- LiY9(SiO4)6O2 (P63/m, apatite, Y(1) at 6h site to free oxygen O(1), shortest Y(1)-O bond, for Y-O): bond length (measured) 2.193 Å
- K4Mo2(SO4)4(H2O)2 (Mo-Mo quadruple bond within dimer, for Mo-Mo): bond length (measured) 2.11 Å
- ZrH2 (ε, for Zr-H): bond length (measured) 2.09 Å
- Fe (γ, fcc, for Fe-Fe, 1189 K): bond length (measured) 2.578 Å
- Cs3Cr2Cl9 (mean, 12-coordinated Cs site I, for Cs-Cl): bond length (measured) 3.66 Å
- Rb2BeF4 (γ, Rb(I) site, mean of 6 neighbours, for Rb-F): bond length (measured) 2.97 Å
- Ba3Si4Ta6O23 (P-62m, shortest Ta-O, Ta-O(2) and Ta-O(3), for Ta-O): bond length (measured) 1.94 Å
- C (hexagonal, for C-C, 298 K): bond length (measured) 1.421 Å
- K4Nb6Cl18 (terminal Cl, for Nb-Cl): bond length (measured) 2.6 Å
- Yb5Co4Ge10 (P4/mbm, Sc5Co4Si10 type, Ge1-Ge1 sites, shortest Ge-Ge, for Ge-Ge, 296 K): bond length (measured) 2.462 Å
- CaMg(CO3)2 (R-3, dolomite, for Ca-O): bond length (measured) 2.381 Å
- KCu(CN)2 (for Cu-C): bond length (measured) 1.92 Å